Reported measurements

Experiments find that Pb2Bi2S5 (at 546 nm, cosalite, R2, higher principal reflectance, natural mineral) has a reflectance of 46 %.

Experiment gives SiO2 (at 250 nm, quartz, 298 K) a reflectance of 6 %.

Experiments find that Ag8GeS6 (at 400 nm, argyrodite, orthorhombic, natural mineral, may contain Sn) has a reflectance of 30 %.

Experiments find that Nb (at 1000 nm) has a reflectance of 75 %.

Experiments find that AgBi3S5 (C2/m, at 580 nm, pavonite, R2, higher of two polarised values) has a reflectance of 47 %.

Experiments find that Cd (P63/mmc, at 554 nm, close-packed hexagonal) has a reflectance of 73 %.

Experiments find that Hf (at 2384 nm, along c) has a reflectance of 75 %.

Experiments find that CuGaS2 (at 640 nm, gallite) has a reflectance of 21 %.

Experiment gives Au (at 400 nm, 298 K) a reflectance of 38 %.

Experiment gives W (at 250 nm) a reflectance of 51 %.

Experiments find that Cu (visible light) has a reflectance of 75 %.

Experiments find that Pt (film, at 10000 nm, freshly evaporated) has a reflectance of 96 %.